Experiment gives PbAl3(PO4)2(OH)5(H2O) (plumbogummite) a unit cell of a = 7.018 Å.
Experiments find that NbN (293 K) has a unit cell of a = 4.394 Å.
Experiments find that MoSi2 (tetragonal) has a unit cell of a = 3.2 Å, c = 7.85 Å.
Experiments find that TiO has a unit cell of a = 4.18 Å.
Experiment gives Li2O (Fm-3m, anti-fluorite, 298 K) a unit cell of a = 4.611 Å.
Experiments find that BaNH (powder, tetragonal, below 192 K, deuterated, BaND, 8 K) has a unit cell of a = 4.062 Å, c = 6.072 Å.
Experiments find that Ar (P63/mmc, β, hcp, solid below -189.40 C) has a unit cell of a = 3.76 Å, c = 6.141 Å.
Experiment gives GeSe0.35Te0.65 (cubic, 908 K) a unit cell of a = 5.919 Å.